Experimental results

- Fe3Si (Fm-3m, DO3, stoichiometric, for Fe): activation energy of diffusion (experimental) 158 kJ/mol
- Si (for Sb): activation energy of diffusion (experimental) 381 kJ/mol